Measured properties

By experiment, one obtains for PrBa2Cu4O8 (ceramic, orthorhombic Cu-2212C type, Pr ordering, tentative, slightly oxygen deficient, traces of impurity phases, for Pr) a Néel temperature of 18 K.
Measurements on EuAl2Si2 yield a Néel temperature of 35.5 K.
By experiment, one obtains for LaCrO3 a Néel temperature of 290 K.
Measurements on CeB6 (lower of two transitions, onset of antiferromagnetic phase III) yield a Néel temperature of 2.3 K.
By experiment, one obtains for BaMnF4 (onset of three-dimensional long-range order) a Néel temperature of 25 K.
By experiment, one obtains for UNiSn (F-43m, MgAgAs type) a Néel temperature of 47 K.
By experiment, one obtains for Cr1.4Fe0.6O3 (R-3c, corundum) a Néel temperature of 255 K.
Measurements on HgCr2S4 (marked meta in source) yield a Néel temperature of 25 K.
By experiment, one obtains for CrPS4 a Néel temperature of 36 K.
Measurements on CuBrBa2Nb3O10 (from sharp susceptibility drop, suggested transition) yield a Néel temperature of 5 K.
By experiment, one obtains for Ba2YOsO6 (Fm-3m, double perovskite) a Néel temperature of 68 K.
Measurements on GdB4 (P4/mbm, UB4 type, grown from Al flux) yield a Néel temperature of 45.3 K.
By experiment, one obtains for Pr0.5Ca0.5MnO3 (Pnma, orthorhombic perovskite, approximate; charge-ordered) a Néel temperature of 180 K.
Measurements on PbFe0.5Nb0.5O3 (R3, polycrystal, rhombohedral perovskite) yield a Néel temperature of 155 K.
Measurements on NdRhIn5 (tetragonal) yield a Néel temperature of 11.2 K.
Measurements on Mn1.8Al0.2O3 yield a Néel temperature of 70 K.
Measurements on Sr2MgOsO6 yield a Néel temperature of 110 K.
Measurements on MnWO4 yield a Néel temperature of 13 K.
Measurements on RuSr2GdCu2O8 (Ru sublattice ordering) yield a Néel temperature of 136 K.
By experiment, one obtains for LiFeSO4F (tavorite) a Néel temperature of 25 K.
By experiment, one obtains for FeTiO3 (ilmenite) a Néel temperature of 57 K.
Measurements on Ca3Fe2Si3O12 (andradite) yield a Néel temperature of 11.5 K.
Measurements on LaFeO3 (orthorhombic distorted perovskite, canted antiferromagnet, printed as Curie temperature) yield a Néel temperature of 738 K.
Measurements on URhIn5 (P4/mmm, HoCoGa5 type) yield a Néel temperature of 98 K.